Experimental results

| composition | unit cell, experimental |
|---|---|
| HFe3Al2(PO4)4F(H2O)18 (mcauslanite) | a = 10.055 Å, b = 11.568 Å, c = 6.888 Å |